Experimental results

ZnSe (cubic) by measurement -> unit cell a = 5.669 Å
AgInSe2 (I-42d, powder, chalcopyrite, 751 K) by measurement -> unit cell a = 6.091 Å, c = 11.7 Å
V2C (α, orthorhombic ζ-Fe2N type superstructure, larger cell with doubled axes) by measurement -> unit cell a = 11.49 Å, b = 10.06 Å, c = 4.55 Å
PrBa2Cu2.4Ni0.6O7 (ceramic, oxygen content 7-δ) by measurement -> unit cell a = 3.904 Å, b = 3.915 Å, c = 11.671 Å
Pb4Fe2O11 (tetragonal) by measurement -> unit cell a = 10.83 Å, c = 15.86 Å
UBe12.9B0.1 (powder, nominal composition, same arc cast and annealed, 298 K) by measurement -> unit cell a = 10.246 Å
K0.4MoS2 (3R) by measurement -> unit cell a = 3.207 Å, c = 24.791 Å
V3N (P6322, ε-Fe3N type) by measurement -> unit cell a = 2.835 Å, c = 4.541 Å
CsGaHP3O10 (monoclinic, first of two monoclinic modifications) by measurement -> unit cell a = 8.843 Å, b = 4.952 Å, c = 11.084 Å
Li2ThN2 (P-3) by measurement -> unit cell a = 6.398 Å, c = 5.547 Å
Na6C60 (powder, fcc) by measurement -> unit cell a = 14.38 Å
CaTl (Pm-3m, CsCl type) by measurement -> unit cell a = 3.847 Å
Ba2TiSi2O8 (film, tetragonal, sol-gel film on Si(100), annealed at 890 C, 298 K) by measurement -> unit cell a = 8.36 Å, c = 5.15 Å
Ti5O9 (triclinic, 298 K) by measurement -> unit cell c = 8.872 Å
Tl2WO4 (hexagonal) by measurement -> unit cell a = 6.289 Å, c = 8.106 Å
Th2N3 (hexagonal) by measurement -> unit cell a = 3.875 Å, c = 6.175 Å
Ga (iodine structure) by measurement -> unit cell a = 4.49 Å, b = 7.63 Å, c = 4.51 Å
Li4GeS4 (orthorhombic) by measurement -> unit cell a = 14.07 Å, b = 7.75 Å, c = 6.15 Å
Fe0.9Mn0.1AlPO4(OH)2(H2O) (childrenite, Fe:Mn about 9:1) by measurement -> unit cell a = 10.38 Å, b = 13.36 Å, c = 6.911 Å
Pd2MnSb (Fm-3m, L2_1 Heusler) by measurement -> unit cell a = 6.42 Å
MnO2 (β, pyrolusite) by measurement -> unit cell a = 4.396 Å
Cu5O2(PO4)2 (triclinic) by measurement -> unit cell a = 7.603 Å, b = 5.304 Å, c = 5.2 Å
Cu3SiMg2 (P63/mmc, C36, phase stable above 870 C) by measurement -> unit cell a = 5 Å, c = 16 Å
NaH (Fm-3m, powder, 298 K) by measurement -> unit cell a = 4.883 Å
LaNi4.6Al0.4 (P6/mmm, CaCu5 type) by measurement -> unit cell a = 5.037 Å
Pr (Fm-3m, A1 (fcc)) by measurement -> unit cell a = 5.183 Å
Cu2CdSiS4 (orthorhombic, low-temperature modification) by measurement -> unit cell c = 6.258 Å
Mn2Li2P6O18(H2O)10 by measurement -> unit cell a = 7.286 Å, b = 9.761 Å, c = 10.026 Å
FeSi2 (β) by measurement -> unit cell c = 7.839 Å
Ca0.95Mn0.02Mg0.18Na0.01Fe0.84SiO4 (kirschsteinite) by measurement -> unit cell a = 4.861 Å, b = 11.1 Å, c = 6.399 Å
Cs2WO3Cl4 (powder, cubic) by measurement -> unit cell a = 10.17 Å
Zn0.61Mn0.45Fe1.94O4 (Fd-3m, spinel) by measurement -> unit cell a = 8.466 Å